- CaFeF5 (P21/c): density (experimental) 3.22 g/cm³
- PbMoO4 (I41/a): density (experimental) 6.95 g/cm³
- HgGa2Te4 (I-4, direct experimental density, not x-ray): density (experimental) 6.42 g/cm³
- Ac (at STP): density (experimental) 10.06 g/cm³
- Pb3O4 (tetragonal, 298 K): density (experimental) 9.1 g/cm³
- SN (296 K): density (experimental) 2.3106 g/cm³
- MnO(OH) (manganite): density (experimental) 4.33 g/cm³
- Ag2FeSnS4 (I-42m, hocartite, calculated for ideal formula): density (experimental) 4.77 g/cm³
- Ga2GeO5: density (experimental) 4.98 g/cm³
- Kr (Fm-3m, fcc, 4 K): density (experimental) 3.09 g/cm³
- Zn(ClO4)2(H2O)6: density (experimental) 2.25 g/cm³
- Al4(PO4)3(OH)3 (trolleite, natural mineral, minor Fe and Ca): density (experimental) 3.1 g/cm³
- NH4H2PO4 (specific gravity 60/60 F, 289 K): density (experimental) 1.803 g/cm³
- Pu (β, monoclinic): density (experimental) 17.7 g/cm³
- Ce (293 K): density (experimental) 6.768 g/cm³
- HgBr2 (orthorhombic, 298 K): density (experimental) 6.109 g/cm³